As measured, MgO (100 K) is found to have a thermal conductivity of 294 W/(m K). Fe (573 K) was studied experimentally, and its thermal conductivity equals 54.7 W/(m K). Na (solid at melting point, 371 K) was studied experimentally, and its thermal conductivity equals 119 W/(m K). Cu (oxygen-free copper, RRR about 100, 200 K) was studied experimentally, and its thermal conductivity equals 407 W/(m K). As measured, Zn (hot-rolled, 298 K) is found to have a thermal conductivity of 110 W/(m K). NaCl (373 K) was studied experimentally, and its thermal conductivity equals 4.849 W/(m K). SiB4 (R-3m, polycrystal, boron-carbide type, 1273 K) was studied experimentally, and its thermal conductivity equals 3.5 W/(m K). Sn0.97Na0.03Se (polycrystal, p-type, perpendicular to pressing direction, 773 K) was studied experimentally, and its thermal conductivity equals 0.5 W/(m K). As measured, Ni0.78Cr0.22 (973 K) is found to have a thermal conductivity of 23 W/(m K). Pt (1273 K) was studied experimentally, and its thermal conductivity equals 84.2 W/(m K). As measured, Zn0.98Ga0.02O (approximate, gel combustion synthesis, 1073 K) is found to have a thermal conductivity of 3.5 W/(m K). NaCl (halite, 473 K) was studied experimentally, and its thermal conductivity equals 3.12 W/(m K). S (rhombic, 273 K) was studied experimentally, and its thermal conductivity equals 0.293 W/(m K). As measured, Cu (polycrystal, hard drawn wire, 373 K) is found to have a thermal conductivity of 380 W/(m K). As measured, TiC (Fm-3m, NaCl type, 298 K) is found to have a thermal conductivity of 20.5 W/(m K). H2O (P63/mmc, ice Ih, 273.15 K) was studied experimentally, and its thermal conductivity equals 2.256 W/(m K).